Values from experiment

Q: What thermal conductivity has been measured for Re (solid at melting point, 3431 K)?
A: 65 W/(m K).

Q: What thermal conductivity has been measured for BeO (hexagonal, 978 K)?
A: 38 W/(m K).